Experimental results

ZnS (polycrystal, near infrared transmission peak) | lab-measured | refractive index 2.2
KH2PO4 (typical value, in the basal plane) | lab-measured | refractive index 1.51
SiO2 (amorphous, film, visible region, approximate) | lab-measured | refractive index 1.47
ZnO (film, at 600 nm) | lab-measured | refractive index 2.03
Ca2Nb2O7 (P21, least principal value) | lab-measured | refractive index 1.97
ZnS (Ag-activated) | lab-measured | refractive index 2.356
Ag (at 1000 nm) | lab-measured | refractive index 0.21
CaMg(AsO4)(OH)(H2O)5 (P21/m, at 589 nm, camgasite, greatest principal value) | lab-measured | refractive index 1.563
KAlSiO4 (at 589 nm, kalsilite, in the basal plane) | lab-measured | refractive index 1.537
In(OH)3 (at 589 nm) | lab-measured | refractive index 1.716
NaCl (at 5000 nm) | lab-measured | refractive index 1.52
Cu3(CO3)2(OH)2 (at 589 nm, azurite, mineral) | lab-measured | refractive index 1.76
BeSeO4(H2O)4 (at 656 nm, orthorhombic, middle principal value) | lab-measured | refractive index 1.4973
(H3O)Fe3(SO4)2(OH)6 (R-3m, at 589 nm, hydronium jarosite, along c) | lab-measured | refractive index 1.728
Mn(OH)2 (at 589 nm, along c) | lab-measured | refractive index 1.681
YF3 (film, at 193 nm) | lab-measured | refractive index 1.61
KAlSi2O6 (at 589 nm, low leucite, tetragonal, greatest principal value) | lab-measured | refractive index 1.509
CuSiF6(H2O)6 (at 589 nm, middle principal value) | lab-measured | refractive index 1.4092
Ca3Si2O7 (at 589 nm, rankinite, least principal value) | lab-measured | refractive index 1.641
LaCl3 (Ce-doped) | lab-measured | refractive index 2.05
BaAl2Si3O10(H2O)4 (P-421m, at 589 nm, edingtonite, tetragonal, natural mineral, Old Kilpatrick, minor Ca, Na, K, least principal value) | lab-measured | refractive index 1.542
(NH4)3IrCl6(H2O) (at 589 nm, orthorhombic, greatest principal value) | lab-measured | refractive index 1.718
Ba(BO2)2 (R3c, at 589.3 nm, β, in the basal plane) | lab-measured | refractive index 1.67
NaHSi2O4(OH)2(H2O)2 (Pmna, at 589 nm, kanemite, greatest principal value) | lab-measured | refractive index 1.478
LiAlSi4O10 (at 589 nm, petalite) | lab-measured | refractive index 1.51
SiO2 (at 450 nm, quartz, in the basal plane) | lab-measured | refractive index 1.552
Na2B5O8(OH)(H2O)2 (Pna21, at 589 nm, nasinite, least principal value) | lab-measured | refractive index 1.494
KNO3 (at 589 nm, niter, least principal value) | lab-measured | refractive index 1.34
PbNb4O11 (at 1064.2 nm, point group mm2, least principal value) | lab-measured | refractive index 2.2979
Si (at 6250 nm) | lab-measured | refractive index 3.42
Na2SiO3(H2O)6 (at 589 nm, greatest principal value) | lab-measured | refractive index 1.485
Al2SiO5 (at 589 nm, fibrolite (sillimanite), mean of principal indices) | lab-measured | refractive index 1.665